Measured properties

formula, source, defect level above the valence band [eV]
"Si (interstitial Fe, hole trap, for Fe)", experimental, 0.4
"Ge (double acceptor, first level, for Cd)", experimental, 0.05
"Si (interstitial-substitutional pair, activation energy, for PtPt pair)", experimental, 0.43
"Si (acceptor, atomic configuration uncertain, for Cu)", experimental, 0.2